By experiment, one obtains for Pb(Mg0.29Nb0.58Ti0.13)O3 (ceramic, relaxor, room-temperature value, 298 K) a static permittivity of 8000.
By experiment, one obtains for FeO (at 450 MHz) a static permittivity of 16.
Measurements on Sr3CaTa2O9 (ceramic, perovskite, microwave frequency) yield a static permittivity of 22.
By experiment, one obtains for RbH2PO4 (unclamped, along a) a static permittivity of 41.4.
Measurements on MnNb2O6 (columbite, low frequency, along b, 298 K) yield a static permittivity of 16.1.
Measurements on LiF (10^2-10^7 Hz, 353 K) yield a static permittivity of 9.11.
By experiment, one obtains for Ga2O3 (β, at 5 to 500 kHz, 297 K) a static permittivity of 10.2.
Measurements on PbCO3 (cerussite, at about 100 MHz, along c) yield a static permittivity of 20.